Measured properties

According to lab measurements, PbO (red, 298 K) has a heat capacity of 49.33 J/(mol K).
According to lab measurements, Fe (mean Cp over the temperature range, 291 to 373 K) has a heat capacity of 26.4 J/(mol K).
According to lab measurements, LiBr (298 K) has a heat capacity of 48.91 J/(mol K).
According to lab measurements, MgCO3 (magnesite, 273 K) has a heat capacity of 73 J/(mol K).